Experimental results

formula, source, birefringence
"AgI (at 589 nm, iodyrite)", lab-measured, 0.01